Values from experiment

composition & method & linear thermal expansion coefficient [10⁻⁶/K] \\
\hline
Ni (film, fcc, freestanding electrodeposit, annealed, from interplanar spacings, 673 to 773 K) & experiment & 15.46 \\
TiN (293 K) & experiment & 6.3 \\
Cu (wire) & experiment & 16.5 \\
SrTiO3 (cubic) & experiment & 10.4 \\
Mg (P63/mmc, hcp, 293 to 473 K) & experiment & 27.1 \\
HfW2O8 (P213, α, 90 to 300 K) & experiment & -8.8 \\
Be17Hf2 (β, provisional smoothed values, 10% uncertainty, 1700 K) & experiment & 19.5 \\
Ag (1200 K) & experiment & 29.6 \\
Pu (polycrystal, β, earlier, less pure samples, on heating) & experiment & 43 \\
LiCl (123 K) & experiment & 30.6 \\
BeAl2O4 (chrysoberyl, along c, 298 K) & experiment & 5.6 \\
TiN & experiment & 6 \\
Fe (173 to 373 K) & experiment & 11 \\
SiC (hexagonal, plateau value between about 400 and 800 K, along a) & experiment & 4.2 \\
La0.9Sr0.1Ga0.8Mg0.2O2.85 & experiment & 11.1 \\
Al0.9986Mo0.0014 (rapidly quenched foil, 0.5 wt% Mo, 423 K) & experiment & 20.97 \\
W (approximate, 1673 to 2473 K) & experiment & 7 \\
Al23O27N5 (ceramic, γ-AlON, spinel) & experiment & 5.8 \\
Cu (polycrystal, electrolytic tough pitch, 99.94% Cu, 0.04% O, 293 to 573 K) & experiment & 17.6 \\
Mg (in the basal plane, 293 to 373 K) & experiment & 26.1 \\
SiO2 (amorphous, 80 K) & experiment & -0.7 \\
SiC & experiment & 4.8 \\
HfMo2O8 (P-31c, powder, trigonal (α), along c, 298 to 973 K) & experiment & 56.6 \\
Sr8Ga16Ge30 (Pm-3n, type-I clathrate, 20 to 300 K) & experiment & 11.6 \\
BeO (1873 K) & experiment & 12.8 \\
CaCO3 (along c, 200 K) & experiment & 22.4 \\
CdS (P63mc, wurtzite, 300 K) & experiment & 4.2 \\
Br (solid, along c, 200 K) & experiment & 29.55 \\
Al6Si2O13 (ceramic, mullite, indicative value) & experiment & 5.3 \\
Pb (292.12 K) & experiment & 28.68 \\
Zr (in the basal plane, 200 K) & experiment & 4.87 \\
Ga2O3 (β, along [010], 650 K) & experiment & 8.33 \\